Measured properties

In the laboratory, Ti (hcp) shows a thermal conductivity of 17 W/(m K).